CoSe2 (Pnnm, hastite, calculated from X-ray cell) | experimental | density 7.2 g/cm³
Cu (fcc, calculated from X-ray data) | experimental | density 8.9 g/cm³
Si3N4 (film, pyrolytic from SiH4/NH3 at 1000 C) | experimental | density 3.1 g/cm³
CaAl2Si7O18(H2O)6 (heulandite, printed as specific gravity) | experimental | density 2.1 g/cm³
Ca3La2Sn3S12 (hexagonal, calculated from lattice parameters) | experimental | density 4.1 g/cm³
Al2O3 (γ) | experimental | density 3.5 g/cm³
AgCl0.787Br0.213 | experimental | density 5.8 g/cm³
K4Mg4(SO4)4Cl4(H2O)11 (C2/m, kainite, measured specific gravity) | experimental | density 2.1 g/cm³